PdTh2 is a metal, with no bandgap. Pd2Si has no bandgap: it is a metal.